| compound | Young's modulus [GPa], measured |
|---|---|
| Co65Ti20W15 (amorphous, spark plasma sintered, 99.6% dense) | 176 |
| Lu (polycrystal, 298 K) | 68 |
| SrTiO3 | 267 |
| SiC (ceramic, α, sintered, Carborundum, 298 K) | 401 |
| Re (hcp) | 469 |
| Sr (Fm-3m, fcc) | 15.69 |
| Zn2Mg (polycrystal, hexagonal Laves) | 68.65 |
| Si (whisker, nominal value) | 179 |